Laboratory data

## ZnTe (film, 5.1e+18 carriers per cm³, zincblende, polycrystalline, 2 at.% Cu, annealed 350 C, Hall, 298 K)
Measured results
hole mobility: 8.6 cm²/(V s)

## InSb
Measured results
hole mobility: 780 cm²/(V s)